Q: What unit cell has been measured for Na6Pb4(BeF4)6F2 (P63/m, apatite)?
A: a = 9.497 Å.

Q: What unit cell has been measured for Zn5(OH)6(CO3)2 (hydrozincite)?
A: a = 13.479 Å, b = 6.32 Å, c = 5.368 Å.

Q: What unit cell has been measured for (La0.18Sm0.20Dy0.18Er0.18Y0.26)2O3 (powder, B-type (monoclinic, Sm2O3 type), splat quenched from melt, 298 K)?
A: a = 14.159 Å, b = 3.574 Å, c = 8.781 Å.

Q: What unit cell has been measured for NbB2 (P6/mmm, C32)?
A: a = 3.107 Å, c = 3.282 Å.